In the laboratory, SiC (α) shows a melting point of 3070 K.